Table 4. Forbidden gap of some solids
Material	E_g (eV)
Bi₂InNbO₇	2.7
La₃TaO₇	4.6